| formula | hole mobility [cm²/(V s)], experimental |
|---|---|
| InSb (low-field) | 850 |
| Ne (solid, solid at triple point, drift) | 0.01 |
| SiC (P63mc, film, 5.5e+16 carriers per cm³, 4H, p-type, Al-doped epilayer) | 100 |
| CeFe4P12 (Im-3, 1.4e+19 carriers per cm³, filled skutterudite, p-type, 298 K) | 25 |